| formula | unit cell, lab-measured |
|---|---|
| Mg2Sn (Fm-3m, antifluorite) | a = 6.784 Å |
| Na3Mg4AlSi8O22(OH)2 (eckermannite) | a = 9.762 Å, b = 17.892 Å, c = 5.284 Å |
| SrSO4 (celestine) | a = 8.38 Å, b = 5.37 Å, c = 6.85 Å |
| Y3Fe5O12 (garnet) | a = 12.376 Å |
| FeP (orthorhombic) | a = 5.794 Å, b = 5.187 Å, c = 3.092 Å |
| Ru2Sn3 (P-4c2, tetragonal Ru2Sn3 type, 298 K) | a = 6.172 Å |
| Cd4SiSe6 (α, monoclinic) | a = 12.816 Å |
| Cu3P (Cu3As type) | a = 6.95 Å, c = 7.15 Å |
| BaZn13 (Fm-3c, D2_3) | a = 12.359 Å |
| ZrPo (P63/mmc, NiAs type, 298 K) | a = 4.031 Å, c = 6.907 Å |
| Ca2SiO4 (P-31c, α, stabilized with Ba) | a = 5.579 Å, c = 7.15 Å |
| Pb5Cu4Cl10(OH)8(H2O)2 (pseudoboleite) | a = 15.294 Å, c = 30.588 Å |
| Cu5FeS4 (orthorhombic bornite) | a = 21.94 Å, b = 21.94 Å, c = 10.97 Å |
| MnP (MnP type) | a = 5.258 Å, b = 3.172 Å, c = 5.918 Å |
| BaFe0.9Cu0.1O3 (powder, hexagonal perovskite, nominal composition, oxygen deficient, 298 K) | a = 5.667 Å, c = 13.908 Å |
| AlN (film, deposited film, strained) | a = 3.133 Å, c = 4.941 Å |
| KAlSi3O8 (maximum microcline, Pellotsalo, Al/Si order index 92%) | a = 8.56 Å, b = 12.964 Å, c = 7.215 Å |
| AlOOH (diaspore) | a = 4.396 Å, b = 9.426 Å, c = 2.844 Å |
| SrBi2Ta2O9 (orthorhombic) | a = 5.512 Å, c = 25 Å |
| HfI3.35 (β-TiCl3 type, Hf-deficient, subcell) | a = 7.23 Å |
| Ga2Se3 (cubic) | a = 5.429 Å |
| BiSe (P-3m1, BiSe type) | a = 4.18 Å, c = 22.84 Å |
| Bi5Nb3O15 (I4/mmm, Aurivillius m=1.5, tetragonal) | a = 3.85 Å, c = 20.9 Å |
| V3Si (Pm-3n, cubic, beta-W type) | a = 4.712 Å |